CsBr (295 K) | lab-measured | elastic constant C11 30.97 GPa
MnO (350 K) | lab-measured | elastic constant C11 220.4 GPa
Mg2Sn | lab-measured | elastic constant C11 82 GPa
ZnS (hexagonal) | lab-measured | elastic constant C11 123.4 GPa
MnO (above Neel temperature of 117 K) | lab-measured | elastic constant C11 176.8 GPa
NaCl (Fm-3m, rock salt, early data of 1874, recalculated 1884) | lab-measured | elastic constant C11 45.11 GPa
Si0.50Ge0.50 (film, 80 A epitaxial film on Si(100), 298 K) | lab-measured | elastic constant C11 144 GPa
Ho | lab-measured | elastic constant C11 76.5 GPa
ZnSe (cubic) | lab-measured | elastic constant C11 82.6 GPa
InAs (300 K) | lab-measured | elastic constant C11 86.77 GPa
SiO2 (α-quartz, 298 K) | lab-measured | elastic constant C11 86.05 GPa
Au (fcc) | lab-measured | elastic constant C11 186 GPa